[experimental] SN (polymeric (SN)n, high purity): superconducting temperature = 0.26 K
[experimental] LaO0.8F0.2FeAs0.95Sb0.05 (1111): superconducting temperature = 30.1 K
[experimental] Mo0.2Re0.2Ru0.2Ir0.2Pd0.2 (P63/mmc, hcp): superconducting temperature = 1.61 K
[experimental] Bi2Sr2CaCu2O8 (2212, zero resistance, textured fibre, annealed 840 C, nominal Bi-Sr-Ca-Cu 2-2-2-4): superconducting temperature = 80 K
[experimental] Mo3P (D0_e): superconducting temperature = 5.31 K
[experimental] Tb1.2Mo6Se8 (R-3, Chevrel): superconducting temperature = 5.7 K
[experimental] La2CuO4 (with oxygen excess, approximate): superconducting temperature = 35 K
[experimental] Tl2Ba2CaCu2O8: superconducting temperature = 99 K
[experimental] Bi2Sr1.8La0.2CaCu2O8.337 (ceramic, tetragonal, onset, sintered in air): superconducting temperature = 90 K
[experimental] YBa2Cu3O6.9 (ceramic, onset, slow-cooled sample): superconducting temperature = 93 K
[experimental] La1.85Sr0.15CuO4: superconducting temperature = 42 K
[experimental] EuBa2Cu3O7 (oxygen content approximate): superconducting temperature = 95 K